Measured properties

When YBa2Cu3O6 (P4/mmm, powder, tetragonal, Ba-O4 bond, for Ba-O, 296 K) is measured, the bond length is 2.774 Å.
When FeSi2 (Cmce, β, OsSi2 type, for Fe-Si, 298 K) is measured, the bond length is 2.333 Å.